[lab-measured] Si (V-related level, for V): defect level below the conduction band = 0.5 eV